Measured properties

In the laboratory, KIO3 (along c, 298 K) shows a spontaneous polarisation of 0.3 μC/cm².
According to lab measurements, TbMn2O5 (maximum value over temperature) has a spontaneous polarisation of 0.04 μC/cm².
According to lab measurements, LiNbO3 (along c, 298 K) has a spontaneous polarisation of 71 μC/cm².
According to lab measurements, RbHSO4 (along c, 103 K) has a spontaneous polarisation of 0.65 μC/cm².
In the laboratory, Pb0.68Ca0.32(Co0.5W0.5)0.04Ti0.96O3 (ceramic) shows a spontaneous polarisation of 42 μC/cm².
In the laboratory, KH2PO4 shows a spontaneous polarisation of 4.7 μC/cm².
In the laboratory, KH2PO4 (saturation value, 96 K) shows a spontaneous polarisation of 4.8 μC/cm².
According to lab measurements, KH2PO4 (ferroelectric orthorhombic, approximate, low-temperature saturation value, along c) has a spontaneous polarisation of 5 μC/cm².
According to lab measurements, LiNbO3 (296 K) has a spontaneous polarisation of 71 μC/cm².
According to lab measurements, K3Li2Nb5O15 (tetragonal, along c, 298 K) has a spontaneous polarisation of 25 μC/cm².
In the laboratory, KH2PO4 (maximum value) shows a spontaneous polarisation of 5 μC/cm².
According to lab measurements, PbTi0.45Zr0.55O3 (ceramic) has a spontaneous polarisation of 30 μC/cm².
According to lab measurements, TmMnO3 (perovskite, approximate, E-type antiferromagnetic phase) has a spontaneous polarisation of 0.15 μC/cm².
According to lab measurements, CoCr2O4 has a spontaneous polarisation of 0.0002 μC/cm².
According to lab measurements, K4Os(CN)6(H2O)3 (227 K) has a spontaneous polarisation of 3.5 μC/cm².
In the laboratory, Ag0.938Li0.062NbO3 (rhombohedral, saturation value, pseudocubic polar axis, approximate, along [111]) shows a spontaneous polarisation of 40 μC/cm².